## Sn
Measured results
superconducting temperature: 3.71 K

## Ta5Mo15W25Re35Ru20 (P42/mnm, σ)
Measured results
superconducting temperature: 5.46 K

## NbC (Fm-3m, NaCl type)
Measured results
superconducting temperature: 11 K

## FeSe (film, approximate)
Measured results
superconducting temperature: 9.3 K

## CoLa3
Measured results
superconducting temperature: 4.28 K

## Ba4BiPb2TlO12
Measured results
superconducting temperature: 10.5 K

## Tl2Ba2CaCu2O8 (2212, ideal formula)
Measured results
superconducting temperature: 110 K

## YBa2Cu3O7 (ceramic, intragranular, nominal O7-δ)
Measured results
superconducting temperature: 92 K